Values from experiment

Er1.6Pr0.4Co13Mn4 (P63/mmc, Th2Ni17 type) by measurement -> Curie temperature 604 K
Co2MnGa (Fm-3m, L2_1 Heusler) by measurement -> Curie temperature 694 K
YCo5 by measurement -> Curie temperature 977 K
USeTe (Pnma, PbCl2 type) by measurement -> Curie temperature 83 K
Ni by measurement -> Curie temperature 627 K
MnCr2S2Se2 (Fd-3m, spinel) by measurement -> Curie temperature 56 K
Ca2FeMoO6 (ordered perovskite, ferrimagnetic Néel temperature) by measurement -> Curie temperature 398 K
Pd3Mn (Pm-3m, L1_2 (Cu3Au type), ordered alloy, heat-treated under high pressure) by measurement -> Curie temperature 190 K
Fe0.929Al0.071 by measurement -> Curie temperature 1030 K
U3As4 (I-43d, Th3P4 type) by measurement -> Curie temperature 196 K
La0.67Ba0.22Sr0.11MnO3 (Pnma, orthorhombic perovskite) by measurement -> Curie temperature 345 K
La0.667Sr0.333CoO3 (perovskite) by measurement -> Curie temperature 227 K
ErRh4B4 (tetragonal, on cooling, superconductivity lost, zero field) by measurement -> Curie temperature 0.9 K
Pr2Co15Cr2 by measurement -> Curie temperature 790 K
GdAl2 (Fd-3m, cubic Laves (MgCu2 type)) by measurement -> Curie temperature 167 K
La(Fe0.846Si0.154)13 by measurement -> Curie temperature 230 K
Fe3B (tetragonal) by measurement -> Curie temperature 791 K
Ga0.5Fe2.5O4 by measurement -> Curie temperature 686 K
Ba2Zn2Fe28O46 (X-type hexaferrite) by measurement -> Curie temperature 705 K
Pm (P63/mmc, dhcp, weak ferromagnetism, 147Pm, no magnetic order seen in diffraction) by measurement -> Curie temperature 98 K
EuO (Fm-3m, rocksalt) by measurement -> Curie temperature 69 K
La2MnNiO6 (B-site ordered perovskite) by measurement -> Curie temperature 280 K
GdF3 (Pnma, β-YF3 type) by measurement -> Curie temperature 1.2 K
MnNiFeO4 by measurement -> Curie temperature 600 K
Fe0.941V0.059 by measurement -> Curie temperature 1090 K
Co2MnSi (approximate value) by measurement -> Curie temperature 985 K
MnCoGe (Pnma, TiNiSi type, approximate, stoichiometric) by measurement -> Curie temperature 345 K
LaFe11.06Co0.86Si1.08 by measurement -> Curie temperature 276 K
Gd0.9Tb0.1 (approximate) by measurement -> Curie temperature 286 K
Gd4Bi3 by measurement -> Curie temperature 346 K
Ga0.98Mn0.02As (film, annealed epitaxial film, 70-200 nm thick) by measurement -> Curie temperature 30 K
Ni0.72Fe0.18Mn0.1 by measurement -> Curie temperature 672 K